Laboratory data

As measured, ZrSiO4 (at 589 nm, zircon) is found to have a birefringence of 0.05.
As measured, Al2O3 (R-3c, corundum, natural sapphire, optically negative) is found to have a birefringence of 0.008.
CaCO3 (Pnma, at 589 nm, aragonite) was studied experimentally, and its birefringence equals 0.16.
As measured, ZrSiO4 (I41/amd, at 589 nm, zircon, high (non-metamict) type, natural gem) is found to have a birefringence of 0.059.
KAl3(SO4)2(OH)6 (at 589 nm, alunite) was studied experimentally, and its birefringence equals 0.02.
As measured, BaSO4 (at 589 nm, barite, approximate value) is found to have a birefringence of 0.012.
As measured, SiO2 is found to have a birefringence of 0.009.
MgSO4(H2O) (at 589 nm, kieserite, gamma minus alpha) was studied experimentally, and its birefringence equals 0.064.
As measured, MnSiO3 (at 589 nm, rhodonite) is found to have a birefringence of 0.014.
NaBePO4 (at 589 nm, beryllonite) was studied experimentally, and its birefringence equals 0.012.
ZrSiO4 (I41/amd, at 589 nm, zircon, high (fully crystalline, non-metamict) natural gem zircon) was studied experimentally, and its birefringence equals 0.059.
Be3Al2Si6O18 (beryl, common natural beryl, minor alkalis) was studied experimentally, and its birefringence equals 0.006.
As measured, LiNbO3 (R3c, stoichiometric, negative sign) is found to have a birefringence of 0.1.
As measured, Li2SO4(H2O) (P21, at 532 nm) is found to have a birefringence of 0.025.
As measured, TiO2 (I41/amd, at 589 nm, anatase) is found to have a birefringence of 0.061.
S (orthorhombic) was studied experimentally, and its birefringence equals 0.29.
As measured, SiO2 (quartz, gem quartz with mineral inclusions) is found to have a birefringence of 0.009.
As measured, KH2PO4 (at 1064 nm) is found to have a birefringence of 0.034.
As measured, CaMg(CO3)2 (at 589 nm, dolomite) is found to have a birefringence of 0.18.
PbSO4 (at 589 nm, anglesite, gamma minus alpha) was studied experimentally, and its birefringence equals 0.017.
As measured, CuGaSe2 (ne > no) is found to have a birefringence of 0.007.
As measured, Mg5(Si8O20)(OH)2(H2O)8 (paligorskite) is found to have a birefringence of 0.01.
CaMgSiO4 (at 589 nm, monticellite) was studied experimentally, and its birefringence equals 0.017.
As measured, Na3Fe(SO4)3(H2O)3 (at 589 nm, ferrinatrite) is found to have a birefringence of 0.055.